Laboratory data

Measurements on Gd2Ti2O7 (Fd-3m, pyrochlore, approximate) yield a Curie-Weiss temperature of -10 K.